TiNi (martensite, monoclinic, 49.2 at.% Ni; unique axis c, gamma 98.1 deg) | measured | unit cell a = 2.88 Å, b = 4.67 Å, c = 4.11 Å
Fe3Se4 (monoclinic, I2/m setting, 371 K) | measured | unit cell a = 6.17 Å, b = 3.53 Å, c = 11.2 Å
PuO2F2 (rhombohedral) | measured | unit cell a = 4.15 Å, c = 15.84 Å
NH4Br (tetragonal CsCl type, below -38 C) | measured | unit cell a = 4.03 Å
Ba(Ba0.5W0.5)O3 (perovskite, (NH4)3FeF6 type) | measured | unit cell a = 8.6 Å
BaCO3 (aragonite type (witherite), Pmcn setting) | measured | unit cell a = 5.31 Å, b = 8.9 Å, c = 6.43 Å
Y0.9Pr0.1Ba2Cu3O6.64 (ceramic, orthorhombic) | measured | unit cell a = 3.82 Å, b = 3.89 Å, c = 11.68 Å
NbN0.8 (tetragonally distorted NaCl type, 44.5 at. % N, pseudo-cubic face-centred cell) | measured | unit cell a = 4.39 Å, c = 4.33 Å
CsBiGeS4 (monoclinic, 153 K) | measured | unit cell a = 6.55 Å, b = 6.93 Å, c = 18.89 Å
NdPt2Ge2 (I4/mmm, CeAl2Ga2 type) | measured | unit cell a = 4.38 Å, c = 9.87 Å
TlTbS2 (R-3m, alpha-NaFeO2 type) | measured | unit cell a = 4.07 Å, c = 22.37 Å
GaSb4S6Se (orthorhombic) | measured | unit cell a = 11.44 Å, b = 14.17 Å, c = 3.7 Å